Values from experiment

compound & method & density [kg/m³] \\
\hline
Si3N4 (ceramic, representative engineering ceramic) & experiment & 3200 \\
Cu (99.9% purity, 293 K) & experiment & 8900 \\
Cu0.53Ni0.47 (constantan, 55/45 by weight, 300 K) & experiment & 8920 \\
CoCl2 (298 K) & experiment & 3356 \\
H2O (P63/mmc, ice Ih, 213.15 K) & experiment & 922.7 \\
Tl2S (298 K) & experiment & 8460 \\
Al (sheet, approximate handbook value) & experiment & 2700 \\
Zn (at STP) & experiment & 7000 \\
Na2B4O7(H2O)10 (borax) & experiment & 1714 \\
Fe0.65Co0.35 (Im-3m, bcc (A2)) & experiment & 8110 \\
Mn (298 K) & experiment & 7473 \\
Na (Im-3m, bcc, 293 K) & experiment & 971 \\
Al (300 K) & experiment & 2701 \\
Mg1.8Fe0.2SiO4 (Fd-3m, ringwoodite, hydrous sample, water content not in formula) & experiment & 3651 \\
Pb (approximate, building-grade material) & experiment & 11340 \\
BN (cubic) & experiment & 3430 \\
Mo (Im-3m, bcc, drawn wire, 0.05 mm diameter) & experiment & 10220 \\
LiBH4 (298 K) & experiment & 660 \\
S (Fddd, α, orthorhombic, A16, 353 K) & experiment & 2001.4 \\
Pb2Mn2(Si2O7)O2 (C2221, kentrolite) & experiment & 6190 \\
Co (99.95% pure, 298 K) & experiment & 8850 \\
Mn (bcc) & experiment & 7473 \\
MgTiO3 (geikielite (hexagonal)) & experiment & 3840 \\
ZrO2 (P21/c, baddeleyite) & experiment & 5850 \\